Reported measurements

- Ba (4s, for Ba): core-level binding energy (experimental) 253.5 eV
- Cu0.1Pd0.9 (3p, 1/2 and 3/2 unresolved, for Cu): core-level binding energy (experimental) 74.5 eV
- As (L1 (2s), for As): core-level binding energy (experimental) 1527 eV
- SiC (Si 2p, higher of two fitted components, substrate under epitaxial graphene, for Si): core-level binding energy (experimental) 101.7 eV